Values from experiment

Experiment gives Fe2SiO4 (spinel, dissociation to wustite + stishovite, 1000 to 1600 K) a transition pressure of 17.3 GPa.
Experiment gives CaS (Fm-3m, powder, NaCl type, to CsCl type (Pm3m), on compression, approximate onset, 298 K) a transition pressure of 40 GPa.